Cu (at 750 nm) | measured | refractive index 0.12
TiO2 (polymorph) | measured | refractive index 2.71
Ba(OH)2(H2O)8 (at 589 nm, middle principal value) | measured | refractive index 1.502
Si (amorphous, film, at 900 nm, rf-sputtered) | measured | refractive index 3.7
NaCa2Al5Si5O20(H2O)6 (at 589 nm, thomsonite, greatest principal value) | measured | refractive index 1.518
Fe0.55Cu0.45SO4(H2O)5 (P-1, at 589 nm, siderotil, least principal value) | measured | refractive index 1.515
Ca0.86Fe1.14Si2O6 (at 589 nm, clinopyroxene, greatest principal value) | measured | refractive index 1.763
YVO4 (I41/amd, at 1064 nm, zircon, Nd-doped laser crystal, in the basal plane) | measured | refractive index 1.958